Q: What work of adhesion has been measured for SiO2 (adhesion of monolayer graphene, with C)?
A: 0.45 J/m².

Task: give the experimental result for SiC (ceramic, liquid metal with 42.1 at% Si, hot-pressed SiC, with Co, 1803 K).
Answer: work of adhesion 1.7 J/m²

Task: give the experimental result for ZrB2 (liquid metal, in argon, with Ni).
Answer: work of adhesion 2 J/m²

Q: What work of adhesion has been measured for C (graphite, liquid metal, MPG-6 graphite, roughness Ra 0.100 um, with Au, 1373 K)?
A: 0.12 J/m².

Q: What work of adhesion has been measured for Al2O3 (liquid metal, at metal's melting point, with Hg)?
A: 0.26 J/m².

Q: What work of adhesion has been measured for C (Fd-3m, diamond, liquid metal, with Sn, 1273 K)?
A: 0.19 J/m².

Task: give the experimental result for C (graphite, liquid alloy, with Sn0.93Ti0.07, 1423 K).
Answer: work of adhesion 0.9 J/m²

Task: give the experimental result for Cu (liquid metal, 200 K above melting, no ultrasound, with Sn0.398Pb0.602).
Answer: work of adhesion 0.83 J/m²

Q: What work of adhesion has been measured for C (graphite, liquid alloy, with Cu0.9Ni0.1, 1773 K)?
A: 0.31 J/m².

Q: What work of adhesion has been measured for C (graphite, liquid metal, with Sn, 1273 K)?
A: 0.07 J/m².

Q: What work of adhesion has been measured for C (graphite, liquid alloy, with Sn0.991Ti0.009, 1423 K)?
A: 0.56 J/m².

Task: give the experimental result for C (graphite, liquid alloy, with Cu0.937Ti0.063, 1423 K).
Answer: work of adhesion 2.5 J/m²

Task: give the experimental result for MgO ((100) face, solid metal particles, ultrahigh vacuum, with Pd).
Answer: work of adhesion 1.1 J/m²

Q: What work of adhesion has been measured for TiC (ceramic, liquid metal, reactive wetting, after 120 min in argon, with Al0.904Cu0.096, 1273 K)?
A: 1.5 J/m².

Task: give the experimental result for Al2O3 (polycrystal, solid metal, sintered at 450 C in H2, with Cu).
Answer: work of adhesion 0.81 J/m²

Task: give the experimental result for MgO ((100) face, solid metal particles, ultrahigh vacuum, with Pt).
Answer: work of adhesion 1.5 J/m²